{"formula": "BiIn2 (P6/mmm, C32)", "source": "experimental", "superconducting temperature [K]": 5.6}
{"formula": "PRhTa (C37 (Co2Si type))", "source": "experimental", "superconducting temperature [K]": 4.4}